Measured properties

- Na2ZrSi2O7 (at 589 nm, parakeldyshite): refractive index (measured) 1.692